composition, source, size of the valence band offset [eV]
"GaAs ((100) face, GaAs deposited on InAs(100), with InAs, InAs's edge is higher)", lab-measured, 0.17
"ZnO (CdS evaporated on sputtered polycrystalline ZnO, with CdS, CdS's edge is higher, 298 K)", lab-measured, 1.2
"GaAs ((111) face, As-face (1x1) GaAs substrate, 13 A epitaxial Ge, with Ge)", lab-measured, 0.66
"GaAs (with ZnSe, GaAs's edge is higher)", lab-measured, 0.96